Measured properties

When Rh (chemisorption, for H2) is measured, the heat of adsorption is 26 kcal/mol.

When Pt (initial heat of adsorption, for CO) is measured, the heat of adsorption is 49 kcal/mol.

When MnCl2 (zero surface coverage, for chlorobenzene, 343 to 368 K) is measured, the heat of adsorption is 13.6 kcal/mol.

When Rh (film, for O2, 298 K) is measured, the heat of adsorption is 120 kcal/mol.